According to lab measurements, GaP (F-43m, zincblende, high above bottom of camel's back, longitudinal) has an electron mass of 2.2 m_e.
According to lab measurements, InAs (cubic, Gamma valley, low temperature) has an electron mass of 0.026 m_e.